Experiment gives K2NiF4 (layered tetragonal perovskite) a Néel temperature of 97.2 K.

Experiments find that FeOOH (β, non-stoichiometric, contains halide and water) has a Néel temperature of 295 K.

Experiments find that Ho3Ga5O12 (Ia-3d, powder, garnet) has a Néel temperature of 0.15 K.

Experiments find that GeFe2O4 has a Néel temperature of 10 K.

Experiments find that PuF3 has a Néel temperature of 9 K.

Experiments find that NiO (cubic) has a Néel temperature of 525 K.

Experiments find that BaFe2As2 (polycrystal) has a Néel temperature of 143 K.

Experiment gives NdRh2Si2 a Néel temperature of 55 K.

Experiment gives FeO(OH) (Cmcm, lepidocrocite (gamma)) a Néel temperature of 77 K.

Experiment gives LaMnO3.04 (8% Mn4+, approximate) a Néel temperature of 133 K.

Experiments find that CePdIn (Fe2P type) has a Néel temperature of 1.8 K.

Experiments find that Ce5Si3 (I4/mcm, Cr5B3 type) has a Néel temperature of 10 K.

Experiment gives FeO a Néel temperature of 190 K.

Experiments find that CdCr2O4 (spinel) has a Néel temperature of 8 K.

Experiment gives Mn3.18Pt0.82 a Néel temperature of 510 K.

Experiments find that Cr2O3 has a Néel temperature of 310 K.